SiO2 (amorphous, vitreous silica, at 1 kHz, synthetic Type III, 298 K) by measurement -> static permittivity 3.83
ZnSe (cubic, low frequency) by measurement -> static permittivity 9.1
Ba1.8Sr1.2ZnNb2O9 (ceramic, perovskite, microwave frequency) by measurement -> static permittivity 46
Pb0.66Bi0.34Ti0.66Sc0.34O3 (ceramic, perovskite, eps33 at constant stress) by measurement -> static permittivity 1370
Sr0.73Ba0.27Nb2O6 (along c) by measurement -> static permittivity 8200
BeO (ceramic, substrate of density 2.9 g/cm3, at MHz frequency) by measurement -> static permittivity 6.5
MgO (cubic, at 10 kHz, 298 K) by measurement -> static permittivity 9.65
Ti0.9Ge0.1O2 (ceramic, at 4 GHz) by measurement -> static permittivity 80